Reported measurements

In the laboratory, BaAl1.6Fe10.4O19 (ceramic, M-type hexaferrite, fields up to 20 kOe, about 96% dense, sintered with 3 wt% Bi2O3) shows a saturation magnetisation of 0.21891 T.
In the laboratory, Fe0.930Al0.070 (3.5 mass% Al) shows a saturation magnetisation of 1.9 T.
According to lab measurements, CoFe2O4 (0 K) has a saturation magnetisation of 0.565 T.
According to lab measurements, Fe2O3 (R-3c, hematite (α, corundum type), weak net moment of canted antiferromagnet) has a saturation magnetisation of 0.00314 T.
According to lab measurements, MnAs (approximate, 298 K) has a saturation magnetisation of 0.84 T.
In the laboratory, Sm0.85Tm2.15Fe5O12 (film, garnet) shows a saturation magnetisation of 0.138 T.
In the laboratory, CuFe2O4 (polycrystal, 173 K) shows a saturation magnetisation of 0.383 T.
In the laboratory, Ni0.6Zn0.6Fe1.8O4 (Fd-3m, ceramic, spinel, at 10 kOe, 0.53% porosity) shows a saturation magnetisation of 0.4078 T.
According to lab measurements, Gd2Fe14B has a saturation magnetisation of 0.85 T.
According to lab measurements, SmFeO3 (orthorhombically distorted perovskite) has a saturation magnetisation of 0.00839 T.
According to lab measurements, BaZnFe17O27 (W-type hexaferrite, 300 K) has a saturation magnetisation of 0.48 T.
According to lab measurements, SmFe10Mo2 has a saturation magnetisation of 0.97 T.
In the laboratory, PbFe12O19 (P63/mmc, hexagonal M ferrite, 298 K) shows a saturation magnetisation of 0.4 T.
In the laboratory, DyFeO3 (weak ferromagnetism of canted antiferromagnet, along easy axis, along c, 298 K) shows a saturation magnetisation of 0.0128 T.
According to lab measurements, Fe (saturation flux density, commercial soft iron) has a saturation magnetisation of 2.15 T.
According to lab measurements, GdFeO3 (orthorhombically distorted perovskite) has a saturation magnetisation of 0.0094 T.